Reported measurements

Ca3UO6 (monoclinic) | experimental | unit cell a = 5.728 Å, b = 5.956 Å, c = 8.298 Å
ErMo2Al4 (I4/mmm, YbMo2Al4 type) | experimental | unit cell a = 6.722 Å, c = 5.317 Å